Measured properties

## CdTe (Te-saturated (minimum Cd pressure), undoped, for Cd, 783 to 1193 K)
Experimental results
diffusion prefactor D0: 16 cm²/s